Values from experiment

Q: What bond length has been measured for (Hg2)3(AsO4)2 (for Hg-Hg)?
A: 2.5 Å.

Q: What bond length has been measured for BaCu2P4 (Fddd, for Cu-P)?
A: 2.3 Å.

Task: give the experimental result for BaRuO3 (rhombohedral, between face-sharing octahedra, for Ru-Ru).
Answer: bond length 2.5 Å

Q: What bond length has been measured for SrCu2(BO3)2 (Cu-Cu distance within a magnetic dimer, for Cu-Cu)?
A: 2.9 Å.

Q: What bond length has been measured for NaAlSi3O8 (high albite (feldspar), mean of 4 bonds, T2o site, for (Al0.25Si0.75)-O)?
A: 1.6 Å.

Task: give the experimental result for Se (amorphous, red amorphous, for Se-Se).
Answer: bond length 2.3 Å

Task: give the experimental result for CuS (P63/mmc, covellite, Cu(2) site, longest, for Cu-S).
Answer: bond length 2.3 Å

Q: What bond length has been measured for PtTe (C2/m, PtTe type, monoclinic, for Pt-Pt)?
A: 2.7 Å.

Q: What bond length has been measured for FeSO4(H2O) (mean of six in MeO6 octahedron, for Fe-O)?
A: 2.1 Å.

Task: give the experimental result for Cr2O3 (R-3c, corundum type, shorter of two Cr-O distances, for Cr-O).
Answer: bond length 2 Å

Q: What bond length has been measured for Ba1.14Mo8O16 (triclinic, Mo(1)-O(8), regular clusters, for Mo-O)?
A: 2 Å.

Q: What bond length has been measured for Co81.5B18.5 (amorphous, for B-Co)?
A: 2.1 Å.

Task: give the experimental result for Pt (for Pt-Pt).
Answer: bond length 2.8 Å

Q: What bond length has been measured for Sc (P63/mmc, β, hcp, for Sc-Sc, 298 K)?
A: 3.2 Å.

Q: What bond length has been measured for Cu2O (Cu2O type, for Cu-O)?
A: 1.8 Å.

Task: give the experimental result for Mo (Im-3m, bcc, for Mo-Mo, 298 K).
Answer: bond length 2.7 Å